Experimental results

compound & method & optical gap [eV] \\
\hline
Ga2O3 (β, optical transmission) & experiment & 4.73 \\